UPt2Si2 has no band gap: it is a metal. UPt2 is a metal, with no band gap.